Laboratory data

Si3N4 (amorphous, film, LPCVD at 750 °C, contains some hydrogen) | measured | refractive index 2.01